Laboratory data

AgP2 (CuP2 type) was studied experimentally, and its monoclinic angle β equals 113 °.